Values from experiment

Ni2Ta9S6 (P-62m) | measured | unit cell a = 10.134 Å, c = 3.37 Å